Laboratory data

composition & method & unit cell \\
\hline
Co0.83Fe2.17O4 & experiment & a = 8.37 Å \\
Cd2Bi2O4Br2 (I4/mmm, LiBi3O4Cl2 type) & experiment & a = 3.95 Å, c = 12.65 Å \\
KFe2S3 (rasvumite) & experiment & a = 9.05 Å, b = 11.02 Å, c = 5.43 Å \\
Al6N4O3 (12H) & experiment & c = 33.28 Å \\
NiP2 (NiP2 type, monoclinic) & experiment & a = 6.37 Å \\
Fe0.6Al0.4 (powder, bcc, mechanically alloyed, nanocrystalline, approximate value for all compositions, 298 K) & experiment & a = 2.91 Å \\
SrPd2As2 & experiment & a = 4.38 Å, c = 10.18 Å \\
ZnP2 (monoclinic (black)) & experiment & a = 8.86 Å, b = 7.3 Å, c = 7.57 Å \\